Reported measurements

composition & method & Young's modulus [GPa] \\
\hline
La (hexagonal) & experiment & 37 \\
Al2O3 (α, uncoated slurry-spun continuous fiber) & experiment & 390 \\
Ba8Ni3Si43 (sample density 3.82 g/cm3, 298 K) & experiment & 137 \\
Rh & experiment & 387 \\
BeO (ceramic, sintered body, density not fully theoretical, 293 K) & experiment & 294.2 \\
Cu (polycrystal, 293 K) & experiment & 120 \\
B (film, back-calculated from measured composite modulus; vacuum-evaporated film with periodic cracks) & experiment & 379 \\
Si3N4 (ceramic) & experiment & 314.4 \\
Ta (wire) & experiment & 186 \\
Al2O3 (ceramic, 99.5% purity, 298 K) & experiment & 375 \\
La (polycrystal, 300 K) & experiment & 35.2 \\
NbC0.97 (polycrystal, hot-pressed, adjusted to zero porosity, 298 K) & experiment & 510 \\
SiO2 (amorphous, fused silica) & experiment & 73.08 \\
Ni (commercial metal) & experiment & 207 \\
Fe (along [110]) & experiment & 211 \\
U (approximate, depends on manufacture, 473 K) & experiment & 179 \\
Al0.9995Mn0.0005 (polycrystal, melt-spun ribbon, 0.1 wt.% Mn) & experiment & 63.5 \\
Re (P63/mmc, hcp, 293 K) & experiment & 469 \\
Pt & experiment & 162 \\
Ti (polycrystal, commercial purity, unalloyed grades, 589 K) & experiment & 86.9 \\
Mg (dynamic, 99.98% pure) & experiment & 43.8 \\
SiC & experiment & 465 \\
Fe (soft (annealed) state) & experiment & 203 \\
Zr97Y6O203 (ceramic, tetragonal, 3 mol% Y2O3) & experiment & 200 \\
KI (from cubic elastic compliance, 1/s11, along [100]) & experiment & 26.2 \\
BeO (ceramic, static modulus, unirradiated, 95% dense, 5 um grains) & experiment & 365 \\
C (amorphous, vitreous (glassy) carbon, as carbonized, density 1.54 g/cm3 with closed nanopores, 298 K) & experiment & 35 \\
Ni (polycrystal, electrodeposited at 20 mA/cm2, sulfamate bath, in-plane tension) & experiment & 156 \\
C (graphite, in the basal plane) & experiment & 1060 \\
Al2O3 (ceramic, typical value) & experiment & 379 \\
Fe (α, bcc) & experiment & 211.4 \\
As2S3 (amorphous, glass) & experiment & 16 \\